{"formula": "PdBr2 (3d3/2, for Pd)", "source": "experimental", "core-level binding energy [eV]": 342.5}
{"formula": "Si (2p centroid, relative to valence band maximum, n-type, for Si)", "source": "experimental", "core-level binding energy [eV]": 98.9}
{"formula": "PbS (Fm-3m, film, rock-salt, 4f7/2, for Pb)", "source": "experimental", "core-level binding energy [eV]": 137.4}
{"formula": "CaO (O 1s, average of database entries, for O)", "source": "experimental", "core-level binding energy [eV]": 530.3}